| composition | unit cell, experimental |
|---|---|
| NaAl4(OH)4(AsO4)3(H2O)4 (natropharmacoalumite, cubic) | a = 7.74 Å |